formula & method & pressure derivative of the bulk modulus \\
\hline
SiO2 (P42/mnm, stishovite, 300 K) & experiment & 4.59 \\
GaSb (beta-Sn type, high-pressure phase, extrapolated to zero pressure) & experiment & 7.7 \\
Rb & experiment & 3.96 \\
Mg2SiO4 (polycrystal, wadsleyite (β), adiabatic, hydrous with 0.73 wt% H2O, finite strain fit, 298 K) & experiment & 4.84 \\
LiH (Fm-3m, B1 (NaCl type)) & experiment & 3.8 \\
Al (298 K) & experiment & 5.3 \\
Al2O3 (R-3c, polycrystal, corundum, isothermal modulus, 298 K) & experiment & 3.99 \\
ZrGeO4 & experiment & 4.5 \\
LiNbO3 & experiment & 2.9 \\
Ba8Ge43 (clathrate) & experiment & 3.4 \\
W (isothermal, Birch-Murnaghan fit to shock-derived isotherm with bulk modulus fixed at ultrasonic value, 293 K) & experiment & 3.9 \\
Au (isothermal, 298 K) & experiment & 6.56 \\
Si & experiment & 4.16 \\
ScH3 (hexagonal (hcp metal sublattice)) & experiment & 2.6 \\
MnS (powder, alabandite, isothermal) & experiment & 4.2 \\
C70 (rhombohedral, extrapolated to zero pressure; phase may be monoclinic, 293 K) & experiment & 10.6 \\
CdTe (4-coordinate) & experiment & 6.4 \\
BaO & experiment & 5.7 \\
SiO2 (P42/mnm, rutile type) & experiment & 5 \\
ScH3 (hcp) & experiment & 2.6 \\
RbI (180 K) & experiment & 5.236 \\
ThS2 & experiment & 2 \\
BaF2 (Fm-3m, fluorite, isothermal, 295 K) & experiment & 5.74 \\
Ar (solid, 77 K) & experiment & 8.4 \\